Experimental results

Experiment gives SrF2 (film, at 2000 nm) a refractive index of 1.43.
Experiments find that Be2Ca(PO4)2 (at 589 nm, greatest principal value) has a refractive index of 1.604.
Experiment gives HFe(SO4)2(H2O)4 (at 589 nm, rhomboclase, least principal value) a refractive index of 1.534.
Experiments find that InSb (at 10000 nm, 300 K) has a refractive index of 3.953.